## AgBr (298 K)
Experimental results
heat capacity: 52.3 J/(mol K)

## PbMoO4 (298.15 K)
Experimental results
heat capacity: 119.7 J/(mol K)

## C60 (fullerene-C60, 298 K)
Experimental results
heat capacity: 520 J/(mol K)

## S (298.15 K)
Experimental results
heat capacity: 22.76 J/(mol K)

## RbCl (298 K)
Experimental results
heat capacity: 52.41 J/(mol K)

## FeTiO3 (R-3, ilmenite, 298 K)
Experimental results
heat capacity: 99.18 J/(mol K)

## MgCO3 (magnesite, 298 K)
Experimental results
heat capacity: 76.09 J/(mol K)

## Nb2C (β, 298.15 K)
Experimental results
heat capacity: 63.6 J/(mol K)

## Sm2O3 (cubic, 298 K)
Experimental results
heat capacity: 115.9 J/(mol K)

## Ho (298 K)
Experimental results
heat capacity: 27.19 J/(mol K)

## Co (293 K)
Experimental results
heat capacity: 26.04 J/(mol K)

## Te (mean over the range, 273 to 373 K)
Experimental results
heat capacity: 25.5 J/(mol K)